Measurements on (PNF2)3 (orthorhombic) yield a unit cell of a = 6.948 Å, b = 12.19 Å, c = 8.723 Å. Measurements on PtS2Cl8 (orthorhombic) yield a unit cell of a = 6.16 Å, b = 9.12 Å, c = 5.16 Å. Measurements on Gd3Ga5O12 (Ia-3d, garnet, Czochralski grown, slightly Gd-rich) yield a unit cell of a = 12.384 Å. By experiment, one obtains for Si0.263V0.737 (Pm-3n, A15) a unit cell of a = 4.726 Å. By experiment, one obtains for EuBr2 (P4/n, tetragonal) a unit cell of a = 11.571 Å, c = 7.088 Å. By experiment, one obtains for HoNi9In2 (P4/mbm, YNi9In2 type) a unit cell of a = 8.197 Å, c = 4.81 Å. By experiment, one obtains for La5Mg0.5Ti3.5O15 (P-3m1, 5H) a unit cell of a = 5.564 Å, c = 10.993 Å. By experiment, one obtains for KNiF3 (Pm-3m, cubic perovskite) a unit cell of a = 4.012 Å. Measurements on Ce (Im-3m, δ, bcc, phase stable above 726 C) yield a unit cell of a = 4.12 Å. Measurements on CuEr3GeS7 (hexagonal) yield a unit cell of a = 9.79 Å. By experiment, one obtains for RbF (Fm-3m, cubic NaCl) a unit cell of a = 5.652 Å. Measurements on Zn3As2 (tetragonal, second cell listed, larger cell) yield a unit cell of a = 11.78 Å, c = 23.65 Å. Measurements on PrGa (CrB type (Bf)) yield a unit cell of a = 4.452 Å, b = 11.331 Å, c = 4.195 Å. By experiment, one obtains for Eu (bcc) a unit cell of a = 4.582 Å. Measurements on LaOHCO3 (orthorhombic) yield a unit cell of a = 21.891 Å, b = 12.639 Å, c = 10.047 Å. By experiment, one obtains for Al4C3 (R-3m, D7_1) a unit cell of a = 3.338 Å, c = 25.117 Å. Measurements on Sn7S2Br10 (hexagonal, 100 K) yield a unit cell of a = 12.132 Å, c = 4.377 Å. Measurements on GaOOH (diaspore type) yield a unit cell of a = 4.53 Å, b = 9.76 Å, c = 2.97 Å. By experiment, one obtains for Zr3Pb (Pm-3n, A15) a unit cell of a = 5.656 Å. By experiment, one obtains for GdS (cubic) a unit cell of a = 5.566 Å. By experiment, one obtains for NbC0.5 (hexagonal) a unit cell of a = 3.128 Å, c = 4.952 Å. By experiment, one obtains for Ta0.803Mo0.197 (polycrystal, powder metallurgy wire, annealed at 2600 C) a unit cell of a = 3.26 Å. By experiment, one obtains for Y0.9Ca0.1Ba2Cu3O6.72 (polycrystal) a unit cell of a = 3.839 Å, b = 3.878 Å, c = 11.746 Å. Measurements on CuAl2 (I4/mcm, C16) yield a unit cell of a = 6.064 Å, c = 4.874 Å.